Laboratory data

| formula | core-level binding energy [eV], experimental |
|---|---|
| PdF2 (P42/mnm, rutile, 1s, component 2 of 2, for F) | 687 |
| Cs7O (5p3/2, Cs outside clusters, for Cs) | 12.2 |
| U (6p1/2, for U) | 26 |
| Zr(OH)4 (Zr 3d5/2, for Zr) | 183.7 |
| Fe (2p3/2, for Fe, 298 K) | 706.6 |
| Cr2O3 (O 1s, for O) | 530.3 |
| Ir (4d5/2, for Ir) | 296.3 |
| NaPO3 (2p, for P) | 134.7 |
| NiSiF6 (2p3/2, for Ni) | 858.7 |
| Tl (5d5/2, for Tl) | 12 |
| Sc (3p, for Sc) | 28.3 |
| V (2p3/2, for V) | 513.41 |
| In (3s, for In) | 827.2 |
| Ir (N7, for Ir) | 60 |
| FeS2 (pyrite, 2p1/2, cleaved surface before etching, for S) | 163.7 |
| Al2Si2O5(OH)4 (halloysite, 2p, some interlayer water present, for Al) | 74.8 |
| Si3N4 (amorphous, film, N 1s, nitrogen-implanted Si after anneal, N/Si about 1.26, for N) | 397.5 |
| AlF1.7(OH)1.3(H2O)1 (powder, pyrochlore, Al 2s, charge reference C 1s 285 eV, for Al) | 120.7 |
| Zr2CoH2 (3d5/2, relative to Fermi level, for Zr) | 179.7 |
| CuCl2(H2O)2 (2p3/2, for Cu) | 935.8 |
| Cs2O (O 1s, average of database entries, for O) | 527.5 |
| Y2O3 (1s, bulk oxide peak, oxide grown on metal, for O) | 529.5 |
| Tl (4p3/2, for Tl) | 609.2 |
| Au (4f7/2, monochromated Al Kα source, for Au) | 83.96 |